Experiments find that Tb2(SO4)3(H2O)8 (for Tb) has an effective paramagnetic moment of 9.6 μB.